| compound | melting point [°C], lab-measured |
|---|---|
| Pt0.899Ir0.101 (solidus temperature) | 1780 |
| Mg | 648.3 |
| Cu3AsS4 (enargite) | 671 |
| CaAl2O4 (monoclinic) | 1600 |
| Be | 1315 |
| Al | 660 |
| BaNb2O6 | 1459 |
| Cu(NO3)2(H2O)3 | 114.5 |
| TiN (Fm-3m, rock-salt (B1), nitrogen loss reported on melting) | 2950 |
| Dy(BrO3)3(H2O)9 | 78 |
| GdBa2Cu3O7 (incongruent (peritectic)) | 1040 |
| AlCl3 (under pressure, sublimes at lower temperature) | 192.4 |
| Ta (cubic) | 3017 |
| As2O3 (cubic (octahedral)) | 275 |
| Ta | 3000 |
| TlVF4 (incongruent) | 885 |
| FeB | 1658 |
| AsF3 | -6.5 |
| TaC (face centered cubic) | 3880 |
| Ca3Si2O7 (incongruent, peritectic) | 1469 |
| Er (P63/mmc, hcp) | 1522 |
| K2PbCl4 (incongruent) | 490 |
| AlCl3 | 190.2 |
| K2S2 (melts with decomposition) | 520 |